Experimental results

Researchers measured Ti (hexagonal) and found that its linear thermal expansion coefficient is 9 10⁻⁶/K.
When Ni2SiO4 (olivine, along c, 300 K) is measured, the linear thermal expansion coefficient is 9 10⁻⁶/K.
Researchers measured MgF2 (in the basal plane, 100 K) and found that its linear thermal expansion coefficient is 1.4 10⁻⁶/K.
Researchers measured KBr (521 K) and found that its linear thermal expansion coefficient is 44.5 10⁻⁶/K.
Researchers measured Al6Si2O13 (mullite, whisker, 293 to 1273 K) and found that its linear thermal expansion coefficient is 5.2 10⁻⁶/K.
Researchers measured Y3Al5O12 (Tm-doped laser crystal) and found that its linear thermal expansion coefficient is 7.5 10⁻⁶/K.
When HfB2 (P6/mmm, AlB2 type) is measured, the linear thermal expansion coefficient is 5.7 10⁻⁶/K.
Researchers measured Th0.92Ce0.08O2 (Fm-3m, powder, fluorite, 298 to 1123 K) and found that its linear thermal expansion coefficient is 9.96 10⁻⁶/K.
When Al2O3 is measured, the linear thermal expansion coefficient is 7.64 10⁻⁶/K.
Researchers measured BaSnO3 (ceramic, cubic, 273 to 593 K) and found that its linear thermal expansion coefficient is 9.3 10⁻⁶/K.
Researchers measured Ni (film, electrodeposited, Watts bath, 293 to 873 K) and found that its linear thermal expansion coefficient is 16.8 10⁻⁶/K.
Researchers measured Ni and found that its linear thermal expansion coefficient is 13.68 10⁻⁶/K.
When KCl (sylvite) is measured, the linear thermal expansion coefficient is 36 10⁻⁶/K.
When MgSiO3 (clinoenstatite, 573 to 973 K) is measured, the linear thermal expansion coefficient is 13.5 10⁻⁶/K.
Researchers measured YGe (below polymorphic transformation, 393 to 923 K) and found that its linear thermal expansion coefficient is 12.3 10⁻⁶/K.
Researchers measured Ga2O3 (β, along [001], 1200 K) and found that its linear thermal expansion coefficient is 6.27 10⁻⁶/K.